Laboratory data

Task: give the experimental result for GaAs ((001) face, as-deposited contact, with Co).
Answer: Schottky barrier for electrons 0.72 eV

Task: give the experimental result for ZnO (untreated surface, ideality factor 1.40, with Pt, 298 K).
Answer: Schottky barrier for electrons 0.79 eV